For CeNiGe3, the energy gap is zero. CeRh2Si2 is a metal, with no energy gap. The energy gap of CeNi is 0 eV, as it is metallic. The energy gap of CeO2 is approximately 3.2 eV. CeAl2 has an energy gap of 0 eV. It is a metal. CeMg has no energy gap: it is a metal.